Values from experiment

Q: What unit cell has been measured for Ba4.5Ca1.5Nd2Fe4O15 (P63mc, Ba6Nd2Al4O15 type)?
A: a = 11.624 Å, c = 6.92 Å.

Task: give the experimental result for CdSe (α, hexagonal).
Answer: unit cell a = 4.309 Å, c = 7.021 Å

Q: What unit cell has been measured for Zn3(PO4)2(H2O)4 (hopeite)?
A: a = 10.64 Å, b = 18.36 Å, c = 5.04 Å.

Task: give the experimental result for CuS.
Answer: unit cell a = 3.8 Å

Task: give the experimental result for MnTe (P63/mmc, α, NiAs type, 293 K).
Answer: unit cell c = 6.708 Å

Task: give the experimental result for PaH3 (Pm-3n, α).
Answer: unit cell a = 4.15 Å

Q: What unit cell has been measured for K3C60 (powder, fcc)?
A: a = 14.24 Å.

Q: What unit cell has been measured for KCr(SO4)2 (P321, H3_2 (KAl(SO4)2 type))?
A: a = 4.74 Å, c = 8.03 Å.